Reported measurements

Pr0.92Mn1.08O3 (powder) was studied experimentally, and its Néel temperature equals 70 K.
As measured, TbMo6S8 is found to have a Néel temperature of 0.9 K.
Nd2S3 (Pnma, α) was studied experimentally, and its Néel temperature equals 2.8 K.
LuMnO3 (P63cm, hexagonal) was studied experimentally, and its Néel temperature equals 96 K.
TbPdSn (Pnma, TiNiSi type) was studied experimentally, and its Néel temperature equals 24 K.
As measured, PuPd3 is found to have a Néel temperature of 25 K.
MnGe (P213, B20, helimagnetic ordering) was studied experimentally, and its Néel temperature equals 170 K.
As measured, Ca2PrRuO6 (double perovskite) is found to have a Néel temperature of 10 K.
As measured, CrN is found to have a Néel temperature of 285 K.
UPd2Al3 (hexagonal) was studied experimentally, and its Néel temperature equals 14 K.
Cr3Te4 (monoclinic, also has a Curie point at 329 K) was studied experimentally, and its Néel temperature equals 80 K.
La2NiO4.133 (stripe-ordered, hole-doped by excess oxygen) was studied experimentally, and its Néel temperature equals 110 K.
Cr0.808Co0.226Sb was studied experimentally, and its Néel temperature equals 660 K.
As measured, NiO (rock-salt) is found to have a Néel temperature of 523 K.
As measured, LuMnO3 (hexagonal YMnO3 type) is found to have a Néel temperature of 91 K.
Pu2S3 (α) was studied experimentally, and its Néel temperature equals 7 K.
As measured, CoAl2O4 (Fd-3m, spinel) is found to have a Néel temperature of 4 K.
As measured, Er2PtSi3 (Fddd, polycrystal, Ba2LiSi3 type, re-entrant spin-glass state below 2.4 K) is found to have a Néel temperature of 5.4 K.
FeTe (tetragonal) was studied experimentally, and its Néel temperature equals 70 K.
As measured, Cr3B7O13I is found to have a Néel temperature of 90 K.
UO2 (uraninite) was studied experimentally, and its Néel temperature equals 30 K.
As measured, Ce3Al11 (polycrystal, lower transition, from ferromagnetic phase) is found to have a Néel temperature of 3.2 K.
Fe3(PO4)2(OH)3(H2O)5 (powder, ferristrunzite, natural mineral sample) was studied experimentally, and its Néel temperature equals 43 K.
V2O3 (first-order, coincides with metal-insulator and monoclinic-rhombohedral transition) was studied experimentally, and its Néel temperature equals 150 K.
BaNiF4 (BaMnF4 type, antiferromagnetic order below this temperature) was studied experimentally, and its Néel temperature equals 70 K.
As measured, Cr0.88Fe0.12Sb2 is found to have a Néel temperature of 210 K.
EuFe2As2 (I4/mmm, ThCr2Si2 type, Fe spin density wave transition, for Fe) was studied experimentally, and its Néel temperature equals 191 K.
MnSiF6(H2O)6 (R-3) was studied experimentally, and its Néel temperature equals 0.1 K.
As measured, V7O13 (hyperfine field of 57Fe dopant vanishes near this temperature) is found to have a Néel temperature of 43 K.
As measured, FeCl3 is found to have a Néel temperature of 9 K.
V2O3 was studied experimentally, and its Néel temperature equals 173 K.
HoSe (Fm-3m, rocksalt) was studied experimentally, and its Néel temperature equals 20 K.